Cu (film, at 589 nm, electrolytically deposited) | measured | refractive index 0.6
Mg0.74Fe0.26SiO3 (at 589 nm, orthopyroxene (hypersthene), middle principal value) | measured | refractive index 1.702